Reported measurements

Mg3Si2O5(OH)4 (lizardite, one-layer, natural mineral, orthogonal cell) by measurement -> unit cell a = 5.301 Å, b = 9.186 Å, c = 7.281 Å
ScCuAl (P63/mmc, MgZn2 type) by measurement -> unit cell a = 5.04 Å, c = 8.24 Å
Cd0.75Hg0.25B4O7 (powder) by measurement -> unit cell a = 8.729 Å, b = 14.168 Å, c = 8.242 Å
Mg2Si (Fm-3m, CaF2 type) by measurement -> unit cell a = 6.4 Å
Co64V15Si10Al11 (I4/mmm, powder, D0_22, 298 K) by measurement -> unit cell a = 3.806 Å, c = 6.341 Å
Li2CdSnS4 (orthorhombic, setting with b and c interchanged) by measurement -> unit cell a = 7.965 Å, b = 6.492 Å, c = 6.968 Å
Ag2Se1.02 (polycrystal, β, orthorhombic, nominal composition, after spark plasma sintering) by measurement -> unit cell a = 4.336 Å, b = 7.068 Å, c = 7.77 Å
SnMo6S7 (cubic) by measurement -> unit cell a = 6.53 Å
Tm6CoGe2S14 (hexagonal) by measurement -> unit cell a = 9.562 Å, c = 5.884 Å
BaAl1.6Fe10.4O19 (ceramic, M-type hexaferrite, sintered with 3 wt% Bi2O3) by measurement -> unit cell a = 5.864 Å, c = 23.084 Å
Ce (Im-3m, δ) by measurement -> unit cell a = 4.12 Å
Sc3AlC (Pm-3m, perovskite) by measurement -> unit cell a = 4.48 Å
CuCeS2 (monoclinic, unique axis c) by measurement -> unit cell a = 6.47 Å, b = 6.88 Å, c = 7.25 Å
Ca2Sb (I4/mmm) by measurement -> unit cell a = 4.67 Å
Na2Te (Fm-3m, antifluorite) by measurement -> unit cell a = 7.329 Å
Er2SiO4Se (orthorhombic) by measurement -> unit cell a = 6.002 Å, b = 6.88 Å, c = 10.752 Å